Values from experiment

By experiment, one obtains for Nb (for N) an activation energy of diffusion of 161 kJ/mol.
By experiment, one obtains for Ni (dilute, for Fe) an activation energy of diffusion of 255 kJ/mol.
By experiment, one obtains for U (polycrystal, γ, for Co, 1056 to 1263 K) an activation energy of diffusion of 53 kJ/mol.
Measurements on Cu (fcc, for Al) yield an activation energy of diffusion of 180 kJ/mol.
Measurements on Cu2O (for Ag, 973 to 1073 K) yield an activation energy of diffusion of 59 kJ/mol.
Measurements on Pb0.95Sn0.05 (polycrystal, for Ag, 423 to 573 K) yield an activation energy of diffusion of 60 kJ/mol.
By experiment, one obtains for Zn (for Ni, in the basal plane, 564 to 664 K) an activation energy of diffusion of 122 kJ/mol.
By experiment, one obtains for Co (polycrystal, fcc, for Co, 1465 to 1570 K) an activation energy of diffusion of 260 kJ/mol.
Measurements on Fe10.4Co89.6 (polycrystal, fcc, above the ferromagnetic range, for Co) yield an activation energy of diffusion of 234 kJ/mol.
By experiment, one obtains for CsCl (for Cl, 550 to 730 K) an activation energy of diffusion of 122 kJ/mol.
Measurements on Zn (for Cd, in the basal plane, 498 to 689 K) yield an activation energy of diffusion of 86 kJ/mol.
By experiment, one obtains for Fe (Fm-3m, γ, for Mo) an activation energy of diffusion of 236 kJ/mol.
Measurements on Co0.7Ni0.3 (polycrystal, ferromagnetic region, for Ni, 1045 to 1172 K) yield an activation energy of diffusion of 287 kJ/mol.
By experiment, one obtains for Fe (α, chemical diffusion, 1.9-3.6 at.% Mo, for Mo, 1203 to 1533 K) an activation energy of diffusion of 242 kJ/mol.
Measurements on Fe0.8078Ni0.1922 (polycrystal, for Ni, 1193 to 1513 K) yield an activation energy of diffusion of 282 kJ/mol.
By experiment, one obtains for MoO3 (for O, 683 to 773 K) an activation energy of diffusion of 85 kJ/mol.